According to lab measurements, SiC (P63mc, 8H, exciton energy gap, exciton binding energy not added, 4.2 K) has an optical gap of 2.8 eV.

In the laboratory, In2O3 (film, Sn-doped, grown by CVD) shows an optical gap of 3.9 eV.

According to lab measurements, AlN (film, hexagonal, RF-sputtered, disordered polycrystalline, c-axis oriented, optical transmission) has an optical gap of 4.9 eV.

In the laboratory, CuInSe2 (film, p-type, vacuum annealed at 300 C, some Se loss) shows an optical gap of 1.02 eV.

In the laboratory, V2O5 (film, sol-gel film annealed at 300 °C, optical absorbance) shows an optical gap of 2.16 eV.

In the laboratory, Ag3SI (α, quenched, photoacoustic spectroscopy, 298 K) shows an optical gap of 1.47 eV.

According to lab measurements, Be0.14Zn0.86O (film) has an optical gap of 3.57 eV.

In the laboratory, La1.67Sr0.33NiO4 (charge gap in charge-ordered state, optical spectra, 10 K) shows an optical gap of 0.26 eV.

According to lab measurements, CuInS2 (300 K) has an optical gap of 1.53 eV.

According to lab measurements, Cu2O (nanocrystalline, about 4 nm crystallites, in heterostructure) has an optical gap of 2.14 eV.

According to lab measurements, NiO (film, 20 nm thick, DC sputtered at 16.67% O2, unannealed, UV-Vis-NIR spectrophotometry, 298 K) has an optical gap of 4.12 eV.

In the laboratory, Ca0.625Bi0.25MoO4 (ceramic, indirect, diffuse reflectance Tauc plot) shows an optical gap of 2.58 eV.